Laboratory data

CeB6 (Pm-3m, CsCl-type) | measured | elastic constant C12 19 GPa
LiH (Fm-3m, B1, 298 K) | measured | elastic constant C12 15 GPa
BaSO4 (barite, 298 K) | measured | elastic constant C12 48 GPa
Al2O3 (trigonal, 300 K) | measured | elastic constant C12 164 GPa
KBr (Fm-3m, NaCl type, adiabatic, 298 K) | measured | elastic constant C12 5.8 GPa
InP (300 K) | measured | elastic constant C12 57 GPa
Be (hexagonal) | measured | elastic constant C12 28 GPa
W (Im-3m, bcc, 298 K) | measured | elastic constant C12 204 GPa
ZnSe (298 K) | measured | elastic constant C12 51 GPa
NaBrO3 (cubic, 298 K) | measured | elastic constant C12 19 GPa
RbCl (295 K) | measured | elastic constant C12 6.5 GPa
LiBr (cubic, 298 K) | measured | elastic constant C12 19 GPa